Values from experiment

Measurements on Nb3B4 (Ta3B4 type) yield a unit cell of a = 3.305 Å, b = 14.08 Å, c = 3.137 Å.